TiC (film, C 1s, nanocrystalline TiC in sputtered Ti-C coating, for C, 298 K) was studied experimentally, and its core-level binding energy equals 281.8 eV.
As measured, SiO2 (film, 1s, sputtered without oxygen flow, slightly O-deficient, C 1s at 285.01 eV, for O) is found to have a core-level binding energy of 533.02 eV.